Values from experiment

compound & method & isomer shift [mm/s] \\
\hline
SbSeI (against BaSnO3 (121Sn source), for Sb, 4.2 K) & experiment & -14.9 \\
FeSiF6(H2O)6 (relative to iron metal at room temperature, for Fe, 77 K) & experiment & 1.42 \\
Na1.8Ca0.1Fe4.6Mg0.3Si8O22(OH)2 (amphibole, relative to Fe; octahedral Fe2+, area fraction 0.36, for Fe, 298 K) & experiment & 1.14 \\
Fe9O3(Si6O17)(OH)5 (P21/c, deerite, vs alpha-Fe; Fe2+ doublet with splitting 2.57; natural sample, minor Mg, Al, for Fe, 295 K) & experiment & 1.13 \\
Mg0.676Fe0.521Al1.773Ti0.018O4 (Fd-3m, spinel, vs room-temperature alpha-iron; Fe2+, fitted as distribution over sites, for Fe, 80 K) & experiment & 1.11 \\
XeF2 (solid, 129Xe, against NaI source at 4.2 K, for Xe) & experiment & 0 \\
FeWO4 (Fe2+ doublet, relative to Rh matrix, for Fe, 300 K) & experiment & 0.97 \\
CoGa1.8Fe0.2O4 (Fd-3m, polycrystal, spinel, B site, relative to Fe in Rh at 30 K, for Fe, 5 K) & experiment & 0.24 \\